{"formula": "Al2O3 (ceramic, transparent polycrystalline)", "source": "measured", "refractive index": 1.76}